Experimental results

Task: give the experimental result for Cr7C3 (hexagonal).
Answer: melting point 1780 °C

Q: What melting point has been measured for Na3IrCl6(H2O)12?
A: 50 °C.

Q: What melting point has been measured for Ce2(MoO4)3 (tetragonal)?
A: 973 °C.

Task: give the experimental result for Bi2S3.
Answer: melting point 760 °C

Task: give the experimental result for CoU (incongruent).
Answer: melting point 805 °C

Task: give the experimental result for K2BeCl4.
Answer: melting point 536 °C

Task: give the experimental result for Tc2O7.
Answer: melting point 120 °C

Task: give the experimental result for Bi.
Answer: melting point 267.5 °C

Q: What melting point has been measured for HfB2 (hexagonal)?
A: 3370 °C.

Q: What melting point has been measured for Rb2O3 (cubic)?
A: 489 °C.

Q: What melting point has been measured for Tc (P63/mmc, hcp)?
A: 2167 °C.

Q: What melting point has been measured for CrSi2 (congruent)?
A: 1475 °C.

Task: give the experimental result for Co (α).
Answer: melting point 1495 °C

Task: give the experimental result for WC.
Answer: melting point 2790 °C

Task: give the experimental result for CaAl2Si2O8 (anorthite, triclinic).
Answer: melting point 1552 °C

Task: give the experimental result for FeSO4(H2O)7.
Answer: melting point 64 °C